Experimental results

PrFeO3 (perovskite) by measurement -> magnetic order antiferromagnetic
BiFeO3 (incommensurate long-wavelength spiral) by measurement -> magnetic order antiferromagnetic
CoPd by measurement -> magnetic order ferromagnetic
Ba3NbFe3Si2O14 (helical 120 degree structure) by measurement -> magnetic order antiferromagnetic
NiPS3 (undoped, before intercalation) by measurement -> magnetic order antiferromagnetic
Ca2Fe1.5Mn0.5O5 (Gy-type to Gx-type) by measurement -> magnetic order antiferromagnetic
Cr2WO6 (tetragonal) by measurement -> magnetic order antiferromagnetic
TbRhIn5 (tetragonal) by measurement -> magnetic order antiferromagnetic
TbSb (Fm-3m, NaCl type, type II) by measurement -> magnetic order antiferromagnetic
Fe0.923Si0.077 (4 wt% Si) by measurement -> magnetic order ferromagnetic
Fe9S10 (hexagonal pyrrhotite, 300 K) by measurement -> magnetic order antiferromagnetic
CrI3 (bilayer, interlayer coupling, zero electric field) by measurement -> magnetic order antiferromagnetic
TbFe2Ge2 (incommensurate) by measurement -> magnetic order antiferromagnetic
Ba2NiF6 by measurement -> magnetic order antiferromagnetic
CeInAg2 by measurement -> magnetic order antiferromagnetic
PuP (4.2 K) by measurement -> magnetic order ferromagnetic